compound & method & Debye temperature [K] \\
\hline
Al (derived from average elastic wave velocity, elastic) & experiment & 399 \\